Reported measurements

| formula | linear thermal expansion coefficient [10⁻⁶/K], experimental |
|---|---|
| UN (Fm-3m, rock-salt (B1)) | 7.51 |
| Ni (polycrystal, cast and annealed, 99.4% Ni, 293 to 773 K) | 15.2 |